Reported measurements

- CdGeAs2 (n-type, band edge, along c, 4 K): electron mass (experimental) 0.034 m_e
- PbTe (band edge, transverse): electron mass (experimental) 0.024 m_e
- InSb (averaged value): electron mass (experimental) 0.014 m_e
- InAs (band edge): electron mass (experimental) 0.024 m_e
- InAs (2.4e+17 carriers per cm³, n-type, heavily doped, at Fermi level): electron mass (experimental) 0.03 m_e
- C (diamond, longitudinal): electron mass (experimental) 1.56 m_e
- Ru2Si3 (Pbcn, orthorhombic, derived from temperature dependence of transport): electron mass (experimental) 3.9 m_e
- SiC (α, averaged effective mass): electron mass (experimental) 0.6 m_e
- GaP (F-43m, zincblende): electron mass (experimental) 0.34 m_e
- CdTe (zincblende and wurtzite not distinguished, 300 K): electron mass (experimental) 0.096 m_e
- Si (4.2 K): electron mass (experimental) 1.08 m_e
- Ga0.47In0.53As (lattice-matched to InP): electron mass (experimental) 0.041 m_e